{"formula": "GaN (P63mc, film, wurtzite, strained c-oriented film on sapphire, 298 K)", "source": "measured", "exciton binding energy [meV]": 23}